Values from experiment

AgBr (II, 298 K) by measurement -> standard entropy 25.6 cal/(mol K)
Al2O3(H2O)3 (hydrargillite, 298 K) by measurement -> standard entropy 33.51 cal/(mol K)
CaCl2 (hydrophilite, 298 K) by measurement -> standard entropy 27.2 cal/(mol K)
As (α, gray, metallic, 298 K) by measurement -> standard entropy 8.4 cal/(mol K)